Measured properties

formula, source, density [g/cm³]
"PtSn (niggliite, nickeline group)", experimental, 13
K2Te (cubic), experimental, 2.5
"LiEr(MoO4)2(H2O)2 (powder, 298 K)", experimental, 4.1
"Ca5(PO4)3F (P63/m, fluorapatite, X-ray density)", experimental, 3.2
"CaAl3(PO4)2(OH)5(H2O) (R-3m, crandallite, calculated from cell)", experimental, 3
"C (graphite, theoretically dense)", experimental, 2.2
Rb2SiF6 (293 K), experimental, 3.3
Ca3(PO4)2 (given as specific gravity), experimental, 3.1